[experimental] Sn (sublimation enthalpy to atoms): cohesive energy = 301.2 kJ/mol
[experimental] Er (P63/mmc, hcp, enthalpy of sublimation): cohesive energy = 317.1 kJ/mol
[experimental] C (P63/mmc, graphite, enthalpy of atomisation): cohesive energy = 716.7 kJ/mol
[experimental] Ba (heat of atomisation): cohesive energy = 180 kJ/mol
[experimental] Rh (enthalpy of atomization at 298 K, 298 K): cohesive energy = 556.9 kJ/mol
[experimental] Na (sublimation enthalpy): cohesive energy = 106 kJ/mol
[experimental] In (I4/mmm, A6, enthalpy of sublimation at 298 K, 298 K): cohesive energy = 242.7 kJ/mol
[experimental] In (standard enthalpy of atomization): cohesive energy = 243 kJ/mol